Values from experiment

## SrTiO3 (microwave frequency, approximate)
Experimental results
static permittivity: 300